Laboratory data

formula	melting point (experimental) [°C]
KTaO3 (incongruent)	1370
NbBr5	267
V (approximate, 99.8% V)	1900
BeO (alpha)	2510